Laboratory data

Si (ion-implanted at Si-SiO2 interface, for Co) was studied experimentally, and its defect level below the conduction band equals 0.63 eV.

As measured, Ge (double donor, first level (0/+), for Te) is found to have a defect level below the conduction band of 0.1 eV.

As measured, CaF2 (2+ ground state, optical photoionization threshold, for Eu) is found to have a defect level below the conduction band of 3.8 eV.

As measured, Si (donor, interstitial Cu, for Cu) is found to have a defect level below the conduction band of 0.15 eV.

GaAs (F-43m, zincblende, donor, for Se) was studied experimentally, and its defect level below the conduction band equals 0.00589 eV.

Si (paramagnetic when Fermi level is below this level, for phosphorus-vacancy pair) was studied experimentally, and its defect level below the conduction band equals 0.4 eV.

SiC (6H, for V-N complex) was studied experimentally, and its defect level below the conduction band equals 0.78 eV.

Si (acceptor (-/0), interstitial Ti; also assigned to substitutional Ti, for Ti) was studied experimentally, and its defect level below the conduction band equals 0.09 eV.

As measured, Si (nitrogen-related deep level, exact centre not established, for N) is found to have a defect level below the conduction band of 0.57 eV.

Si (donor, probably interstitial, for Ta) was studied experimentally, and its defect level below the conduction band equals 0.58 eV.

Ge (acceptor, -/2-, substitutional, for Ag) was studied experimentally, and its defect level below the conduction band equals 0.27 eV.

KCl (optical ionization energy, not thermal depth, for F' center (Cl vacancy with two electrons)) was studied experimentally, and its defect level below the conduction band equals 1.1 eV.